Values from experiment

BeO (ceramic, 1273 K) | experimental | thermal conductivity 20 W/(m K)
Ta2N (293 K) | experimental | thermal conductivity 10 W/(m K)
Cu0.647Zn0.353 (polycrystal, α (fcc), nominal composition, converted from wt% Zn) | experimental | thermal conductivity 121 W/(m K)
ZrSiO4 (zircon, 0% porosity, 1073 K) | experimental | thermal conductivity 4.18 W/(m K)
Cr2N (approximate, 294 K) | experimental | thermal conductivity 22 W/(m K)
Tb (along c, 298 K) | experimental | thermal conductivity 14.5 W/(m K)
Cu (99.999% purity) | experimental | thermal conductivity 398 W/(m K)
BeO (ceramic, commercial dense beryllia ceramic, 573 K) | experimental | thermal conductivity 117 W/(m K)
Eu (polycrystal, bcc, 700 K) | experimental | thermal conductivity 10.5 W/(m K)
Cu (electrolytic, 99.9% purity) | experimental | thermal conductivity 390 W/(m K)
ThO2 (ceramic, approximate, 1773 K) | experimental | thermal conductivity 2.4 W/(m K)
GaAs (2e+16 carriers per cm³, n-type, carriers at 77 K, 80 K) | experimental | thermal conductivity 270 W/(m K)
CuSO4(H2O)5 (chalcanthite, crystal orientation unknown, 273 K) | experimental | thermal conductivity 2.26 W/(m K)
SiO2 (quartz, 15 K) | experimental | thermal conductivity 1000 W/(m K)
TiNiSn (F-43m, half-Heusler, cast, lattice part, electronic part subtracted by Wiedemann-Franz, 298 K) | experimental | thermal conductivity 6.9 W/(m K)
LiYF4 (laser crystal) | experimental | thermal conductivity 4.3 W/(m K)